[experimental] CdSe (P63mc, wurtzite, averaged): static permittivity = 9.63
[experimental] AgGaSe2 (I-42d, along c, 300 K): static permittivity = 10.48
[experimental] Pb0.952Ba0.024Sr0.024(Sc0.5Nb0.5)0.16(Mg0.3333Nb0.6667)0.17(Ni0.3333Nb0.6667)0.17Zr0.13Ti0.37O3 (ceramic, perovskite, poled ceramic, along poling axis, along c): static permittivity = 5500
[experimental] NaCl (film, at 0.1 kHz, thin film, high loss): static permittivity = 5.1
[experimental] Sr3ZnTa2O9 (ceramic, perovskite, at 7 GHz): static permittivity = 28
[experimental] C (diamond, at radar frequencies): static permittivity = 5.6
[experimental] Ba2Sr2Sm2Ti7Ta3O28.5 (ceramic, at 3.3 GHz): static permittivity = 111
[experimental] ZnS (at 94 GHz): static permittivity = 8.6